Reported measurements

| composition | density [kg/m³], measured |
|---|---|
| Al (polycrystal, 99.5% commercial purity, as cast) | 2700 |
| KHCO3 (298 K) | 2170 |
| NH4CNS (293 K) | 1305 |
| K (293 K) | 862 |
| Al (solid near melting temperature) | 2560 |
| BaS (298 K) | 4200 |
| VN (cubic) | 6100 |
| Ca2Al2O5 (orthorhombic, prepared at 2500 MPa) | 3480 |
| C (graphite) | 2211 |
| K (Im-3m, bcc, 293 K) | 862 |
| Pb (200 K) | 11430 |
| Ag2O | 7200 |